Values from experiment

In the laboratory, (NH4)3H(SO4)2 (phase V to ferroelectric phase VII) shows a ferroelectric Curie temperature of -211 °C.
In the laboratory, Bi2.1Sr0.85Ta2O9 (Cmc21, powder, Aurivillius n = 2, A2_1am, transition to Amam) shows a ferroelectric Curie temperature of 375 °C.
In the laboratory, PbMg0.1333Nb0.2667Zr0.25Ti0.35O3 (rhombohedral perovskite) shows a ferroelectric Curie temperature of 211 °C.
In the laboratory, (NH4)2SO4 (Pna21, II (ferroelectric, Pna21)) shows a ferroelectric Curie temperature of -49.5 °C.
In the laboratory, Ba0.8Bi0.1K0.1TiO3 (ceramic, perovskite) shows a ferroelectric Curie temperature of 182 °C.
In the laboratory, BaTiO3 (ceramic, 0.1 wt% Ho additive) shows a ferroelectric Curie temperature of 128 °C.
In the laboratory, LiNbO3 (approximate) shows a ferroelectric Curie temperature of 1125 °C.
In the laboratory, BaTiO3 (approximate, cubic to tetragonal) shows a ferroelectric Curie temperature of 120 °C.